Researchers measured GaAs ((001) face, 3d5/2, clean p-type surface, valence band maximum at 0.3 eV, for As, 298 K) and found that its core-level binding energy is 41.1 eV.